Experimental results

composition	thermal conductivity (measured) [W/(cm K)]
Al (film, 24 nm thick film, 300 K)	0.84
C (diamond, type IIb, provisional value, 373.2 K)	10
BeO (ceramic, 99.5% purity)	2.6
HgTe (lattice part, 300 K)	0.03
Si (solid near its melting point)	0.19
Mg (high-purity, 600 K)	1.5
GaP (F-43m, zincblende, 90 K)	5
Si (high purity, 300 K)	1.6
Al (approximate value, 298 K)	2.3
Y3Al5O12 (ceramic, 873 K)	0.046
ZnSO4(H2O)7 (doped with 0.25 wt% FeSO4.7H2O, first cooling run, 2.8 K)	0.58
Au (purity at least 99.9%, 70 K)	3.6
SiC (P63mc, 5e+15 carriers per cm³, 4H, n-type, in the basal plane, 298 K)	4.8
TiSi2 (orthorhombic)	0.46
C (Fd-3m, diamond, Type I diamond, 298.15 K)	9
BaF2 (260 K)	0.13